Laboratory data

[measured] WO3 (amorphous, approximate value): band gap = 3.2 eV
[measured] AgAlS2: band gap = 3.13 eV
[measured] Al0.10Ga0.90As (direct): band gap = 1.55 eV
[measured] AlP (indirect, at low temperature): band gap = 2.5 eV
[measured] ZnO (0 K): band gap = 3.44 eV
[measured] Ba2Bi3Nb2O11I (Sillén-Aurivillius n = 2): band gap = 2.3 eV
[measured] GaSe (layered, direct, 300 K): band gap = 2.05 eV
[measured] K2Au4CdS4 (orthorhombic): band gap = 2.79 eV